Reported measurements

As measured, Ba2BiInSe5 (Cmc21, X-ray density, 293 K) is found to have a density of 6 g/cm³. GeTe (rhombohedral, low-temperature, experimental density) was studied experimentally, and its density equals 6.2 g/cm³. Fe0.94Si0.06 (298 K) was studied experimentally, and its density equals 7.7 g/cm³. As measured, NiS (R3m, γ (millerite), precipitated from weakly acid solution, 298 K) is found to have a density of 5.3 g/cm³. Al3(UO2)4(PO4)4(OH)5(H2O)5 (triangulite, calculated from unit cell) was studied experimentally, and its density equals 3.7 g/cm³. Al2O3 was studied experimentally, and its density equals 4 g/cm³. CdGd2Se4 (I-43d, Th3P4 type) was studied experimentally, and its density equals 7.1 g/cm³. As measured, Ce2S3 (γ) is found to have a density of 5.2 g/cm³. As measured, SrF2 (Fm-3m, fluorite, from X-ray cell) is found to have a density of 4.3 g/cm³. Na4P2O6(H2O)10 (298 K) was studied experimentally, and its density equals 1.8 g/cm³. Zn3(PO4)2(H2O)4 (hopeite) was studied experimentally, and its density equals 3 g/cm³. (NH4)3B15O20(OH)8(H2O)4 (C2/c, ammonioborite, measured specific gravity) was studied experimentally, and its density equals 1.8 g/cm³. As measured, ZrSiO4 (zircon, natural, 1.61 wt% HfO2) is found to have a density of 4.6 g/cm³. Ag2ZnSnS4 (pirquitasite, X-ray density, natural mineral) was studied experimentally, and its density equals 4.8 g/cm³. Ag5SbS4 (Cmc21, stephanite, X-ray density) was studied experimentally, and its density equals 6.3 g/cm³. Fe3O4 (Fd-3m, magnetite) was studied experimentally, and its density equals 5.2 g/cm³. As measured, ZnSe (cubic) is found to have a density of 5.3 g/cm³. AgGaP2Se6 (β, trigonal, calculated from lattice parameters) was studied experimentally, and its density equals 5 g/cm³. KPO3 (293 K) was studied experimentally, and its density equals 2.5 g/cm³. As measured, Al4Ta3O13(OH) (simpsonite) is found to have a density of 6.7 g/cm³. As measured, Li2PdF6 (Na2SnF6 type) is found to have a density of 4 g/cm³. Li2SO4(H2O) was studied experimentally, and its density equals 2.1 g/cm³. As measured, Al6Si2O13 (ceramic, mullite, indicative value) is found to have a density of 3.2 g/cm³. Mg2SiO4 (β-phase, 298 K) was studied experimentally, and its density equals 3.5 g/cm³. As measured, Na2B(OH)4Cl (P4/nmm, teepleite, from X-ray cell) is found to have a density of 2.1 g/cm³. As measured, Al2Si2O5(OH)4 (kaolin) is found to have a density of 2.6 g/cm³. CaSO4 (anhydrite, 298 K) was studied experimentally, and its density equals 3 g/cm³. CrAl2S4 (Fd-3m, spinel) was studied experimentally, and its density equals 3.2 g/cm³. As measured, PbSnS2 (Pnma, teallite, calculated from X-ray cell) is found to have a density of 6.6 g/cm³. Na2MoO4(H2O)2 (Pbca) was studied experimentally, and its density equals 2.6 g/cm³. As measured, WC (theoretical density) is found to have a density of 16 g/cm³. As measured, NbP is found to have a density of 6.5 g/cm³.